Measured properties

composition & method & unit cell \\
\hline
NaFeF3 (GdFeO3 type) & experiment & a = 5.495 Å, b = 5.672 Å, c = 7.89 Å \\
CoV2O4 (Fd-3m, cubic spinel, 298 K) & experiment & a = 8.411 Å \\
(NH4)3VF6 (Fm-3m, (NH4)3AlF6 type) & experiment & a = 9.04 Å \\
ScTe (NiAs type) & experiment & a = 4.12 Å, c = 6.748 Å \\
Er(PO3)3 (monoclinic C-form, Ic setting) & experiment & a = 11.306 Å, b = 20.1 Å, c = 10.076 Å \\
UHg3 (P63/mmc, D0_19) & experiment & a = 6.654 Å, c = 4.888 Å \\
CaCoSi2O6 (clinopyroxene) & experiment & a = 9.797 Å, b = 8.954 Å, c = 5.243 Å \\
Ba2SnS4 (orthorhombic) & experiment & a = 17.823 Å, b = 7.359 Å, c = 12.613 Å \\
PrAl3(BO3)4 (monoclinic C2/c) & experiment & a = 7.272 Å, b = 9.362 Å, c = 11.145 Å \\
Ti28Mn50V18Zr4 (P63/mmc, C14 Laves) & experiment & a = 4.87 Å, c = 7.991 Å \\
InTaO4 & experiment & a = 5.151 Å, b = 5.77 Å, c = 4.821 Å \\
(Ba0.3Sr0.2La0.5)2(In0.6Fe0.4)2O5 (Pm-3m, ceramic, cubic perovskite, oxygen content 5+delta) & experiment & a = 4.06 Å \\